Experimental results

According to lab measurements, B has a Poisson's ratio of 0.089. In the laboratory, Ge (Fd-3m, diamond, along [100], 300 K) shows a Poisson's ratio of 0.26. According to lab measurements, Si3N4 (amorphous, film, LPCVD) has a Poisson's ratio of 0.35. According to lab measurements, Cu (298 K) has a Poisson's ratio of 0.36. In the laboratory, KBr (rocksalt) shows a Poisson's ratio of 0.3. In the laboratory, Al2O3 (α) shows a Poisson's ratio of 0.22. In the laboratory, Zr (polycrystal, commercial grade 702, 298 K) shows a Poisson's ratio of 0.35. According to lab measurements, CsCdF3 (Pm-3m, perovskite (cubic), Hill average from single-crystal constants, 298 K) has a Poisson's ratio of 0.307. According to lab measurements, Mn (complex cubic) has a Poisson's ratio of 0.24. According to lab measurements, Al2O3 (ceramic, ceramic of density 3.90 g/cm3) has a Poisson's ratio of 0.22. In the laboratory, Pt (Fm-3m, fcc) shows a Poisson's ratio of 0.36. According to lab measurements, YbAs (Fm-3m, NaCl structure, derived from measured C11 and C12, along [001]) has a Poisson's ratio of 0.37. According to lab measurements, Si (substrate, approximate) has a Poisson's ratio of 0.23. According to lab measurements, ZrO2 (ceramic, sintered) has a Poisson's ratio of 0.31. In the laboratory, Mg1.8Fe0.2SiO4 (olivine, isotropic aggregate average, 1000 K) shows a Poisson's ratio of 0.255. According to lab measurements, Al2O3 (ceramic, 99.5% pure, dense) has a Poisson's ratio of 0.25. In the laboratory, Pr (polycrystal, 300 K) shows a Poisson's ratio of 0.26. In the laboratory, Zr (crystal bar, 298 K) shows a Poisson's ratio of 0.33. In the laboratory, Sr (Fm-3m, α (A1), 298 K) shows a Poisson's ratio of 0.28. In the laboratory, WC1.007 (polycrystal, hot-pressed, adjusted to zero porosity, 298 K) shows a Poisson's ratio of 0.185. In the laboratory, U (orthorhombic) shows a Poisson's ratio of 0.23. According to lab measurements, Ni0.674Cr0.326 (Ni-30 wt% Cr, 296 K) has a Poisson's ratio of 0.29. According to lab measurements, Ni (Fm-3m, fcc, 298 K) has a Poisson's ratio of 0.3. According to lab measurements, Na (cubic, 298 K) has a Poisson's ratio of 0.3788.